Laboratory data

Cs (sublimation energy at 25 C, 298 K) was studied experimentally, and its cohesive energy equals 78.78 kJ/mol.

As measured, Ar (Fm-3m, fcc, extrapolated to 0 K) is found to have a cohesive energy of 7.74 kJ/mol.

Bi (rhombohedral, atomisation enthalpy at 298 K, 298 K) was studied experimentally, and its cohesive energy equals 207.1 kJ/mol.

Ce (ccp, atomization enthalpy at 298.15 K, not 0 K, 298.15 K) was studied experimentally, and its cohesive energy equals 423 kJ/mol.

V (enthalpy of atomisation) was studied experimentally, and its cohesive energy equals 515 kJ/mol.

K (sublimation enthalpy at 298 K, 298 K) was studied experimentally, and its cohesive energy equals 89.2 kJ/mol.

Si (standard atomization enthalpy) was studied experimentally, and its cohesive energy equals 439 kJ/mol.

As measured, Ag (bulk heat of sublimation) is found to have a cohesive energy of 284.9 kJ/mol.